[measured] ZrO2 (baddeleyite): density = 5.826 g/cm³
[measured] Ag2S (P21/c, acanthite): density = 7.24 g/cm³
[measured] (NH4)AlSi3O8(H2O)0.5 (buddingtonite, measured specific gravity): density = 2.32 g/cm³
[measured] Cu2S (Aem2, α): density = 5.8 g/cm³